## Si (Fd-3m, diamond)
Lab-measured results
highest zone-centre phonon: 15.56 THz